The accepted value for the energy gap of Zn0.5Mg0.5Ga2O4 is about 4.75 eV. MgAlB4 is a metal, with no energy gap.